## Pt0.697Ir0.303 (673 K)
Experimental results
Young's modulus: 241 GPa

## Al2O3
Experimental results
Young's modulus: 381 GPa

## Ta
Experimental results
Young's modulus: 186 GPa

## Pr
Experimental results
Young's modulus: 35 GPa

## TiB2 (ceramic, hot isostatically pressed)
Experimental results
Young's modulus: 490 GPa

## Fe2O3 (hematite, approximate)
Experimental results
Young's modulus: 200 GPa

## Al2O3 (ceramic, 99.9% pure, fine-grained)
Experimental results
Young's modulus: 400 GPa

## Pd (bulk reference value, conventional grain size)
Experimental results
Young's modulus: 132 GPa

## C (Fd-3m, diamond, natural diamond, 293 K)
Experimental results
Young's modulus: 1140 GPa

## Bi6Cu2Se3.2Br0.8O6 (polycrystal)
Experimental results
Young's modulus: 55 GPa

## Au
Experimental results
Young's modulus: 79 GPa

## Ni (film, electroplated)
Experimental results
Young's modulus: 135 GPa